Task: give the experimental result for Si (interstitial Fe+, positive charge state, for Fe, 303 to 673 K).
Answer: activation energy of diffusion 0.69 eV

Q: What activation energy of diffusion has been measured for Fe (α, for Co, 973 to 1173 K)?
A: 2.3 eV.

Task: give the experimental result for CdS (self-diffusion, Cd-rich side, at fixed Cd pressure, for Cd, 973 to 1273 K).
Answer: activation energy of diffusion 1.2 eV

Task: give the experimental result for CoO (chemical diffusion, not self-diffusion, for Co).
Answer: activation energy of diffusion 1 eV